Reported measurements

## KH2PO4 (293 K)
Experimental results
piezoelectric coefficient d36: 23.2 pC/N

## KH2PO4 (tetragonal, 298 K)
Experimental results
piezoelectric coefficient d36: 21 pC/N